By experiment, one obtains for HgS (at 620 nm, along c, 298 K) a refractive index of 3.3.

Measurements on SiO2 (amorphous, at 656.3 nm, vitreous silica, synthetic fused silica) yield a refractive index of 1.5.

By experiment, one obtains for Lu2SiO5 (Ce-doped) a refractive index of 1.8.

Measurements on Y2O3 (Ia-3, at 1050 nm, cubic C-type (bixbyite)) yield a refractive index of 1.9.

By experiment, one obtains for CaZn(CO3)2 (R-3, at 589 nm, minrecordite (dolomite type), along c) a refractive index of 1.6.

By experiment, one obtains for K2CO3 (at 589 nm, least principal value, 298 K) a refractive index of 1.4.

By experiment, one obtains for CaSO4(H2O)2 (at 589 nm, gypsum, typical value, middle principal value) a refractive index of 1.5.

By experiment, one obtains for Ca2Nb2O7 (at 632.8 nm, monoclinic, greatest principal value) a refractive index of 2.2.

By experiment, one obtains for Si (at 10000 nm, cubic) a refractive index of 3.4.

Measurements on (UO2)6SO4(OH)10(H2O)5 (at 589 nm, meta-uranopilite, least principal value) yield a refractive index of 1.7.

By experiment, one obtains for Au (at 500 nm) a refractive index of 0.86.

Measurements on Cs2Co(SO4)2(H2O)6 (at 589 nm, middle principal value, 298 K) yield a refractive index of 1.5.